{"formula": "Al2S3 (298 K)", "source": "lab-measured", "standard entropy [J/(mol K)]": 116.9}